Experimental results

## Sm (R-3m, α, rhombohedral Sm type, 298 K)
Experimental results
standard entropy: 70 J/(mol K)

## Na2CO3 (298 K)
Experimental results
standard entropy: 134 J/(mol K)

## Na4V2O7 (hexagonal, 298 K)
Experimental results
standard entropy: 318 J/(mol K)

## U (α, 298 K)
Experimental results
standard entropy: 50 J/(mol K)